Going from CrSBr to CdGa₂S₂Se₂, the band gap rises from 1.5 eV to 2.67 eV.